compound & method & work function [eV] \\
\hline
Co (approximate mid-value of reported values) & experiment & 5 \\
Eu2O3 (effective thermionic work function at T, 1850 K) & experiment & 3.5 \\
W & experiment & 4.62 \\
MoO2 (film, polycrystalline thin film) & experiment & 5.9 \\
Sc & experiment & 3.51 \\
C (film, graphene, few-layer CVD film transferred to glass, untreated surface) & experiment & 4.2 \\